Si by measurement -> shear modulus 66.2 GPa
Mo (Hill average from single-crystal stiffnesses, 300 K) by measurement -> shear modulus 122.9 GPa
MgAl2O4 (ceramic, extrapolated to zero porosity, 298 K) by measurement -> shear modulus 112 GPa
Cu (approximate value) by measurement -> shear modulus 50 GPa
Cu (polycrystal, annealed) by measurement -> shear modulus 44.3 GPa
Mg2SiO4 (polycrystal, forsterite, nonporous synthetic aggregate, 298 K) by measurement -> shear modulus 77.6 GPa
NaCl (Voigt average from experimental elastic constants) by measurement -> shear modulus 14.91 GPa
CdF2 (Fm-3m, fluorite, Hill average of single-crystal constants, 295 K) by measurement -> shear modulus 33.01 GPa
TiO2 (isotropic average from single-crystal elastic constants, 298 K) by measurement -> shear modulus 112 GPa
Ni (polycrystal, unmagnetised, soft, approximate, 293 K) by measurement -> shear modulus 76 GPa
W (1073 K) by measurement -> shear modulus 141.3 GPa
Y3Al5O12 (Ia-3d, garnet, average from measured elastic constants) by measurement -> shear modulus 112 GPa
SiC (isotropic average) by measurement -> shear modulus 196 GPa
Fe (α, along [111]) by measurement -> shear modulus 61 GPa
MgAl2O4 (spinel) by measurement -> shear modulus 108.5 GPa
Ni (polycrystal, 298 K) by measurement -> shear modulus 85 GPa
Zn (P63/mmc, hcp) by measurement -> shear modulus 35 GPa
Al2SiO5 (Pnma, sillimanite, isotropic average) by measurement -> shear modulus 92.86 GPa
Co74Fe6B20 (amorphous) by measurement -> shear modulus 68 GPa
PbS (galena) by measurement -> shear modulus 32.6 GPa
CaCO3 (aragonite, Voigt-Reuss-Hill average, 298 K) by measurement -> shear modulus 38.5 GPa
Ca3Al2Si3O12 (Ia-3d, grossular, garnet, 99 mol% grossular, 298 K) by measurement -> shear modulus 108.9 GPa
Fe0.95O (298 K) by measurement -> shear modulus 46.8 GPa
Ca3Al2(SiO4)3 (grossular garnet, 600 K) by measurement -> shear modulus 103.1 GPa